Laboratory data

By experiment, one obtains for La3Ga5SiO14 (langasite) a piezoelectric coefficient d11 of 6.2 pC/N.

Measurements on LiH3(SeO3)2 (298 K) yield a piezoelectric coefficient d11 of 23.2 pC/N.

Measurements on SiO2 (α-quartz, approximate value) yield a piezoelectric coefficient d11 of 2.3 pC/N.

By experiment, one obtains for AlPO4 (berlinite) a piezoelectric coefficient d11 of 3.52 pC/N.

Measurements on SiO2 (α-quartz, 298 K) yield a piezoelectric coefficient d11 of 2.25 pC/N.

Measurements on LiH3(SeO3)2 yield a piezoelectric coefficient d11 of 23.2 pC/N.

By experiment, one obtains for SiO2 (α-quartz, right-handed quartz) a piezoelectric coefficient d11 of -2.31 pC/N.

Measurements on SiO2 (quartz, left-handed quartz) yield a piezoelectric coefficient d11 of 2.31 pC/N.

Measurements on SiO2 (α-quartz, 300 K) yield a piezoelectric coefficient d11 of -2.31 pC/N.

By experiment, one obtains for SiO2 (quartz) a piezoelectric coefficient d11 of -2.25 pC/N.

Measurements on Ca3TaAl3Si2O14 (P321, langasite type, 298 K) yield a piezoelectric coefficient d11 of 4.3 pC/N.

By experiment, one obtains for Sr3NbGa3Si2O14 (P321, langasite type, 298 K) a piezoelectric coefficient d11 of 5.4 pC/N.

By experiment, one obtains for SiO2 (quartz, thickness oscillation) a piezoelectric coefficient d11 of 2.3 pC/N.

Measurements on SiO2 (quartz, x-cut, thickness mode) yield a piezoelectric coefficient d11 of 2.3 pC/N.

By experiment, one obtains for La3Ta0.5Ga5.5O14 (P321, langasite type, 298 K) a piezoelectric coefficient d11 of 7.1 pC/N.

Measurements on Sr3TaGa3Si2O14 (Ca3Ga2Ge4O14 type) yield a piezoelectric coefficient d11 of 4.89 pC/N.

Measurements on Ca3NbGa3Si2O14 (P321, langasite type, 298 K) yield a piezoelectric coefficient d11 of 4 pC/N.